composition & method & melting point [°C] \\
\hline
Sr8YGe2Bi7Se24 & experiment & 792 \\
Ni3Al (Pm-3m, Cu3Au type) & experiment & 1360 \\
Gd (bcc) & experiment & 1310 \\
Ge (diamond structure) & experiment & 938 \\
(HF)4(H2O) (solid) & experiment & -98 \\
Zn (rounded value) & experiment & 400 \\
AgTlSO4 & experiment & 502 \\
Bi2O3 (Fm-3m, δ, defect fluorite type) & experiment & 824 \\
BaO (cubic) & experiment & 1970 \\
Y3Si5 (incongruent (peritectic)) & experiment & 1640 \\
Pb4Bi2S7 (incongruent) & experiment & 829 \\
NaNbO3 & experiment & 1420 \\
CuCN & experiment & 475 \\
FeS & experiment & 1190 \\
KCl (sylvite) & experiment & 775 \\
BaI2 (Pnma, PbCl2 type) & experiment & 712 \\